compound & method & melting point [K] \\
\hline
Cu2SiS3 (H.T.) & experiment & 1200 \\
ICl (lower-melting of two polymorphs) & experiment & 287 \\